Reported measurements

[experimental] In2Ag (I4/mcm, γ, CuAl2 type (C16)): unit cell = a = 6.87 Å, c = 5.6 Å